Experiments find that Bi2Se3 (R-3m, conduction band at Gamma, in the basal plane) has an electron mass of 0.124 m_e.

Experiment gives CdS (polaron mass, B parallel to c, in the basal plane) an electron mass of 0.188 m_e.

Experiments find that GaAs has an electron mass of 0.0667 m_e.

Experiments find that InSb (F-43m, zincblende) has an electron mass of 0.01359 m_e.

Experiments find that AlAs (X valley, longitudinal) has an electron mass of 0.97 m_e.

Experiments find that Hg0.9Cd0.1Te (2.7e+18 carriers per cm³, at Fermi level, degenerate n-type, 300 K) has an electron mass of 0.047 m_e.

Experiment gives GaAs (F-43m, zincblende, density-of-states, 300 K) an electron mass of 0.0655 m_e.

Experiments find that CdSe (hexagonal) has an electron mass of 0.13 m_e.

Experiments find that Pb0.99Ge0.01Te (film, rhombohedral, cyclotron mass, oblique L valleys, B parallel c, spin up-up transition, n-type, 2 K) has an electron mass of 0.061 m_e.

Experiment gives Hg0.91Mn0.09Te (1.4e+16 carriers per cm³, 192 K) an electron mass of 0.0032 m_e.

Experiment gives ZnS (P63mc, wurtzite) an electron mass of 0.28 m_e.

Experiment gives AgBr an electron mass of 0.289 m_e.